{"formula": "LiClO4 (298 K)", "source": "measured", "standard entropy [J/(mol K)]": 126}
{"formula": "TeO2 (298 K)", "source": "measured", "standard entropy [J/(mol K)]": 74.308}
{"formula": "CdSe (298 K)", "source": "measured", "standard entropy [J/(mol K)]": 80.3}
{"formula": "CoCO3 (298.15 K)", "source": "measured", "standard entropy [J/(mol K)]": 87.86}
{"formula": "K (298 K)", "source": "measured", "standard entropy [J/(mol K)]": 64.4}
{"formula": "P (crystalline reference form, 298 K)", "source": "measured", "standard entropy [J/(mol K)]": 41.09}
{"formula": "V6O11 (298 K)", "source": "measured", "standard entropy [J/(mol K)]": 322.38}
{"formula": "BaS (298.15 K)", "source": "measured", "standard entropy [J/(mol K)]": 78.4}
{"formula": "S (α-S, 298 K)", "source": "measured", "standard entropy [J/(mol K)]": 32.07}
{"formula": "MgS (niningerite, 298.15 K)", "source": "measured", "standard entropy [J/(mol K)]": 50.3}
{"formula": "Fe3O4 (298 K)", "source": "measured", "standard entropy [J/(mol K)]": 146.3}
{"formula": "UOCl2 (orthorhombic, 298 K)", "source": "measured", "standard entropy [J/(mol K)]": 138.3}